InFeZn6O9 (P63/mmc, (1,6)-type) by measurement -> unit cell a = 3.28 Å, c = 43.36 Å
Ni3Ta (polycrystal, orthorhombic, phase within multiphase Ni-Al-Ta alloy, dissolves about 2-3 at.% Al) by measurement -> unit cell c = 4.57 Å
Li4SnSe4(H2O)13 (orthorhombic) by measurement -> unit cell a = 12.84 Å, b = 12.93 Å, c = 13.27 Å
Na3FeF6 (monoclinic) by measurement -> unit cell a = 5.51 Å, b = 5.73 Å, c = 7.96 Å
Bi2Se3 (R-3m, tetradymite-type) by measurement -> unit cell a = 4.14 Å, c = 28.61 Å
Sc (P63/mmc, hcp, 298 K) by measurement -> unit cell a = 3.31 Å, c = 5.27 Å
ThO2 (cubic) by measurement -> unit cell a = 5.6 Å
Nb3Sn (tetragonal, 5 K) by measurement -> unit cell c = 5.26 Å
CaBe2Ge2 (P4/nmm, CaBe2Ge2 type) by measurement -> unit cell a = 4.02 Å, c = 9.92 Å
Nd2(SO4)3(H2O)8 (298 K) by measurement -> unit cell a = 13.66 Å
H2O (ice IX, metastable at atmospheric pressure, 110 K) by measurement -> unit cell a = 6.73 Å, c = 6.83 Å
SiO2 (α-tridymite) by measurement -> unit cell a = 9.9 Å, b = 17.13 Å, c = 16.33 Å
Yb4As3 by measurement -> unit cell a = 8.79 Å
SiC (6O, orthorhombic cell, natural twinned grain) by measurement -> unit cell a = 3.08 Å, b = 5.33 Å, c = 15.12 Å
Ba0.6Sr0.4Fe10MnTiO19 (P63/mmc, powder, M-type hexaferrite, milled 25 h, calcined at 1000 C, 100-150 nm grains) by measurement -> unit cell a = 5.89 Å, c = 23.14 Å
(NH4)5Mo2Cl9(H2O) by measurement -> unit cell a = 10.53 Å, b = 13.22 Å, c = 13.13 Å